Laboratory data

According to lab measurements, KI (Fm-3m, NaCl structure, from elastic constants, elastic) has a Debye temperature of 125.4 K.